According to lab measurements, TiN (Fm-3m, film, NaCl type, normal to film, 9.7 GPa compressive residual stress) has a unit cell of a = 4.277 Å.

In the laboratory, Ni3S2 (film, monoclinic (distorted Ni3S2 type, M2 phase), epitaxial on Al2O3(001); subcell, true a may be doubled) shows a unit cell of a = 2.91 Å.

According to lab measurements, KAl4(AsO4)3(OH)4(H2O)6.5 (alumopharmacosiderite) has a unit cell of a = 7.745 Å.

According to lab measurements, Mg2SiO4 (Fd-3m, spinel) has a unit cell of a = 8.082 Å.

In the laboratory, Dy3Ni0.5SnS7 (hexagonal) shows a unit cell of a = 9.591 Å, c = 6.192 Å.

In the laboratory, In2O3 (body-centred cubic, 298 K) shows a unit cell of a = 10.118 Å.

According to lab measurements, Ba5Ir1.5Ru1.5O12 (orthorhombic, Pnma) has a unit cell of a = 10.853 Å, b = 5.897 Å, c = 19.819 Å.

In the laboratory, Sr4Ti3O10 (body-centred tetragonal) shows a unit cell of a = 3.9 Å, c = 28.1 Å.

According to lab measurements, LaRu2 (cubic Laves phase) has a unit cell of a = 7.703 Å.

In the laboratory, Pd2Si (C22) shows a unit cell of a = 6.49 Å, c = 3.45 Å.

In the laboratory, TiRu (Pm-3m, B2) shows a unit cell of a = 3.07 Å.

In the laboratory, (Cr0.48Fe0.52)1.26Sb (P63/mmc, partially filled Ni2In type) shows a unit cell of a = 4.135 Å, c = 5.334 Å.

According to lab measurements, Cs3BP2 has a unit cell of a = 9.834 Å, b = 9.674 Å, c = 9.859 Å.

According to lab measurements, Li2Si2O5 (metastable, alpha-Na2Si2O5 type) has a unit cell of a = 5.683 Å, b = 4.784 Å, c = 14.648 Å.

According to lab measurements, Na2CoZr(P2O7)2 (triclinic) has a unit cell of a = 6.535 Å, b = 7.266 Å, c = 6.496 Å.

In the laboratory, BaTiO3 (Pm-3m, cubic, cubic state, above Curie point) shows a unit cell of a = 4.001 Å.

According to lab measurements, Tl (P63/mmc, hcp, 99.995% pure, 291 K) has a unit cell of a = 3.457 Å, c = 5.525 Å.

In the laboratory, HgBa2CaCu2O6 (P4/mmm, tetragonal, Tc 123 K) shows a unit cell of a = 3.859 Å, c = 12.657 Å.

According to lab measurements, FeMnTiO5 (powder, orthorhombic) has a unit cell of a = 9.59 Å, b = 9.96 Å, c = 3.68 Å.

According to lab measurements, Ca(UO2)2(Si5O12)(OH)2(H2O)6 (haiweeite, orthorhombic) has a unit cell of a = 18.3 Å, b = 14.233 Å, c = 17.919 Å.

According to lab measurements, ZnSiAs2 (I-42d, chalcopyrite, 298 K) has a unit cell of a = 5.61 Å, c = 10.88 Å.

In the laboratory, Cu5Gd (P6/mmm, CaCu5 type) shows a unit cell of a = 5.02 Å, c = 4.12 Å.

In the laboratory, UPb3 (L1_2 or A1) shows a unit cell of a = 4.79 Å.

According to lab measurements, Li0.5La0.5WO4 (I41/a, scheelite) has a unit cell of a = 5.335 Å, c = 11.63 Å.

In the laboratory, BiTeBr (P-3m1, hexagonal) shows a unit cell of a = 4.23 Å, c = 6.47 Å.

In the laboratory, In2Te3 (F-43m, zincblende, cell with 4/3 formula units) shows a unit cell of a = 6.158 Å.

In the laboratory, Ag1.55Cu0.45S (jalpaite, III, tetragonal, 298 K) shows a unit cell of a = 8.673 Å, c = 11.756 Å.

According to lab measurements, CaLa0.7Pr0.3BaCu3O7 (polycrystal, tetragonal, 298 K) has a unit cell of a = 3.866 Å, c = 11.632 Å.

In the laboratory, CdGa2Se4 (I-4, defect chalcopyrite, 298 K) shows a unit cell of a = 5.73 Å, c = 10.7 Å.

According to lab measurements, Ho2Ru3Ge5 (U2Co3Si5 type) has a unit cell of a = 9.771 Å, b = 12.41 Å, c = 5.706 Å.

In the laboratory, Li0.55V2O5 (film, ε) shows a unit cell of a = 11.35 Å.

According to lab measurements, Cd0.3Zn0.7S (film, cubic, nanocrystalline, about 2 nm crystallites, single broad peak) has a unit cell of a = 5.518 Å.